Reported measurements

In the laboratory, Si (Si 2p, for Si) shows a core-level binding energy of 99.28 eV.
According to lab measurements, W (5p1/2, for W) has a core-level binding energy of 46.5 eV.
In the laboratory, TiO2 (I41/amd, film, anatase, 2p1/2, C 1s reference at 285.0 eV, for Ti) shows a core-level binding energy of 464.2 eV.
According to lab measurements, Tc (4p1/2, for Tc) has a core-level binding energy of 39 eV.
According to lab measurements, NbO (film, 3d5/2, in mixed niobium oxide film, for Nb) has a core-level binding energy of 203.8 eV.
In the laboratory, Pd0.574Ag0.426 (3d5/2, for Pd) shows a core-level binding energy of 334.8 eV.
In the laboratory, TiO2 (1s, for O) shows a core-level binding energy of 530.5 eV.
According to lab measurements, CuAu3 (2p1/2, for Cu) has a core-level binding energy of 951.5 eV.
According to lab measurements, CeO2 (powder, 3d5/2, for Ce) has a core-level binding energy of 882.06 eV.
In the laboratory, MgO (film, 1s, MgO layer at interface with Co multilayer, for Mg) shows a core-level binding energy of 1303.8 eV.
In the laboratory, PdO (3d5/2, for Pd) shows a core-level binding energy of 337 eV.
According to lab measurements, WO3 (powder, monoclinic, 4f5/2, W6+ component, annealed in pure H2, slightly reduced surface, for W) has a core-level binding energy of 37.5 eV.